Experimental results

composition & method & magnetic order \\
\hline
SrMnO3 (Pm-3m, cubic perovskite, G-type) & experiment & antiferromagnetic \\
MnZn & experiment & ferromagnetic \\
TbVO4 (zircon type (orthorhombic below Jahn-Teller transition)) & experiment & antiferromagnetic \\
CePd5Al2 & experiment & antiferromagnetic \\